In the laboratory, KBaFe2(PO4)3 (P213, powder, langbeinite type, Fe(2)-O(3), for Fe-O, 4.2 K) shows a bond length of 2.016 Å.